Reported measurements

Q: What thermal conductivity has been measured for Fe?
A: 75.06 W/(m K).

Task: give the experimental result for ThB6 (Pm-3m, CaB6 type).
Answer: thermal conductivity 44.8 W/(m K)

Q: What thermal conductivity has been measured for KGd(WO4)2 (Yb-doped laser crystal)?
A: 3.3 W/(m K).

Task: give the experimental result for Al23O27N5 (Fd-3m, spinel, 300 K).
Answer: thermal conductivity 12.6 W/(m K)